Pd2MnGe (Heusler) | measured | Curie temperature 170 K
In0.98Mn0.02Sb (p-type) | measured | Curie temperature 12 K
FeRhTa0.0833 | measured | Curie temperature 773 K
EuS (cubic) | measured | Curie temperature 16.5 K
NiCrFeO4 (spinel) | measured | Curie temperature 570 K
NiFe3N (cubic) | measured | Curie temperature 762 K
GdFe2 (phase within multiphase Gd-Ag-Fe alloys) | measured | Curie temperature 820 K
HoMn2 (Fd-3m, C15) | measured | Curie temperature 26 K
La0.65Ca0.35MnO3 | measured | Curie temperature 262 K
Co0.92Fe0.08 (fcc) | measured | Curie temperature 1300 K
Gd5SiGe3 | measured | Curie temperature 148 K